Reported measurements

As measured, Nb3Sn (highest reported) is found to have a superconducting temperature of 18.3 K.